Task: give the experimental result for Zn (hcp).
Answer: Young's modulus 100 GPa

Q: What Young's modulus has been measured for ZrB2?
A: 540 GPa.

Task: give the experimental result for TiC (whisker).
Answer: Young's modulus 430 GPa

Q: What Young's modulus has been measured for Ir (soft)?
A: 525 GPa.

Q: What Young's modulus has been measured for ZrO2 (298 K)?
A: 241 GPa.

Task: give the experimental result for ThO2 (ceramic, 0.5% CaO added, density 9630 kg/m3, 293 K).
Answer: Young's modulus 240.27 GPa

Task: give the experimental result for BaTiO3 (ceramic, density 5.5 g/cm3).
Answer: Young's modulus 110 GPa

Task: give the experimental result for Ru (P63/mmc, hcp).
Answer: Young's modulus 440 GPa